{"formula": "Mg2SiO4 (β, adiabatic, 298 K)", "source": "experimental", "bulk modulus [GPa]": 176}
{"formula": "Mg3Al2Si3O12 (Ia-3d, powder, pyrope garnet, isothermal, fitted with K0'=1.6, 298 K)", "source": "experimental", "bulk modulus [GPa]": 172}
{"formula": "Ga2O3 (C2/m, β, Voigt average from measured single-crystal stiffnesses)", "source": "experimental", "bulk modulus [GPa]": 185}
{"formula": "KBr (Fm-3m, rocksalt, isothermal, from compiled compressibilities, 298 K)", "source": "experimental", "bulk modulus [GPa]": 14.8}
{"formula": "MgAl2O4 (spinel, adiabatic, from single-crystal constants, 298 K)", "source": "experimental", "bulk modulus [GPa]": 197.9}
{"formula": "B (R-3m, β-rhombohedral (B106))", "source": "experimental", "bulk modulus [GPa]": 184}
{"formula": "KCl (from single-crystal elastic constants, 300 K)", "source": "experimental", "bulk modulus [GPa]": 17.8}
{"formula": "Na (isothermal)", "source": "experimental", "bulk modulus [GPa]": 6.6}